{"formula": "Na0.2Bi0.2Sr0.42Nd0.12TiO3 (ceramic, perovskite, relaxor ferroelectric ceramic, Weibull characteristic value of eight samples)", "source": "experimental", "breakdown field [kV/cm]": 320}
{"formula": "InP (F-43m, zincblende)", "source": "experimental", "breakdown field [kV/cm]": 450}
{"formula": "Mg2SiO4 (ceramic, forsterite, substrate ceramic)", "source": "experimental", "breakdown field [kV/cm]": 130}
{"formula": "Ag0.92Ca0.04NbO3 (ceramic)", "source": "experimental", "breakdown field [kV/cm]": 220}
{"formula": "BaTiO3 (ceramic, dc, 10 um grains, 95 vol% BaTiO3)", "source": "experimental", "breakdown field [kV/cm]": 100}
{"formula": "Mg2Al4Si5O18 (ceramic, cordierite, substrate ceramic)", "source": "experimental", "breakdown field [kV/cm]": 150}
{"formula": "SrTiO3 (film, sol-gel film annealed at 650 C)", "source": "experimental", "breakdown field [kV/cm]": 6500}
{"formula": "Ba0.4Sr0.6TiO3 (ceramic)", "source": "experimental", "breakdown field [kV/cm]": 243}
{"formula": "GaAs (F-43m, zincblende, undoped, 300 K)", "source": "experimental", "breakdown field [kV/cm]": 350}
{"formula": "Ba0.4Sr0.6TiO3 (ceramic, smallest grain size studied)", "source": "experimental", "breakdown field [kV/cm]": 243}
{"formula": "TiO2 (approximate, thickness dependent)", "source": "experimental", "breakdown field [kV/cm]": 60}
{"formula": "Si3N4 (ceramic)", "source": "experimental", "breakdown field [kV/cm]": 150}
{"formula": "Si (resistivity 1e3 ohm cm)", "source": "experimental", "breakdown field [kV/cm]": 300}
{"formula": "Na0.48Bi0.48Ca0.04Ti0.96Hf0.04O3 (ceramic, critical field in P-E loops at 20 Hz, mixed R3c and P4bm, nominal composition)", "source": "experimental", "breakdown field [kV/cm]": 130}
{"formula": "(Pb0.97La0.02)(Zr0.66Sn0.23Ti0.11)O3 (film)", "source": "experimental", "breakdown field [kV/cm]": 4000}
{"formula": "Si3N4 (amorphous, film, reactively sputtered)", "source": "experimental", "breakdown field [kV/cm]": 2000}
{"formula": "BaTiO3 (50 Hz AC, maximum value, non-ferroelectric form, 293 K)", "source": "experimental", "breakdown field [kV/cm]": 49}
{"formula": "Ba0.4Sr0.6TiO3 (ceramic, grain size 0.5 um, conventionally sintered)", "source": "experimental", "breakdown field [kV/cm]": 243}
{"formula": "Si3N4 (ceramic, gas-pressure sintered)", "source": "experimental", "breakdown field [kV/cm]": 150}
{"formula": "Si (resistivity 10^3 ohm cm)", "source": "experimental", "breakdown field [kV/cm]": 300}
{"formula": "Al2O3 (ceramic, 99% Al2O3 ceramic)", "source": "experimental", "breakdown field [kV/cm]": 150}
{"formula": "InP", "source": "experimental", "breakdown field [kV/cm]": 250}
{"formula": "InP (F-43m, zincblende, undoped, 300 K)", "source": "experimental", "breakdown field [kV/cm]": 400}
{"formula": "Na0.9Bi0.1Nb0.9Fe0.1O3 (ceramic)", "source": "experimental", "breakdown field [kV/cm]": 995}